Measured properties

According to lab measurements, ZnO (near-surface, at nanomound edge on O-face (000-1); assignment by consistency of energy, for Zn vacancy cluster) has a defect level below the conduction band of 2.1 eV. According to lab measurements, SiC (film, 4H, V-related level in n-type epitaxial layer, for V) has a defect level below the conduction band of 0.97 eV. In the laboratory, GaAs (deep acceptor, Ga site, for Cr) shows a defect level below the conduction band of 0.75 eV. In the laboratory, SiC (P63mc, film, 4H, donor, assigned to C site, for N) shows a defect level below the conduction band of 0.04 eV. According to lab measurements, Si (donor, for N) has a defect level below the conduction band of 0.19 eV. According to lab measurements, GaP (F-43m, zincblende, donor, for S) has a defect level below the conduction band of 0.104 eV. According to lab measurements, Ge (second acceptor level (2-/-), activation energy for electron emission, for vacancy-oxygen centre) has a defect level below the conduction band of 0.28 eV. In the laboratory, Ga2O3 (film, β, donor, in Si-doped film, for oxygen vacancy) shows a defect level below the conduction band of 1.37 eV. According to lab measurements, Si (electron trap, for FeVO complex (Fe + vacancy-oxygen)) has a defect level below the conduction band of 0.365 eV. According to lab measurements, C (Fd-3m, film, diamond, donor, 7-8e18 cm-3 P, for P) has a defect level below the conduction band of 0.59 eV. According to lab measurements, Si (for Fe-B pair) has a defect level below the conduction band of 0.29 eV. According to lab measurements, Si (for As) has a defect level below the conduction band of 0.0537 eV. According to lab measurements, Ge (substitutional, double acceptor -/2-, n-type, for Ni) has a defect level below the conduction band of 0.303 eV. In the laboratory, Si (donor, deeper level, shifts lower with longer anneal, for oxygen thermal donor) shows a defect level below the conduction band of 0.13 eV. According to lab measurements, InP (film, electron trap, MBE-grown undoped n-type, tentative assignment, for P vacancy-Fe, Mn complex) has a defect level below the conduction band of 0.43 eV. In the laboratory, Si (electron trap, for oxygen-vacancy complex) shows a defect level below the conduction band of 0.18 eV.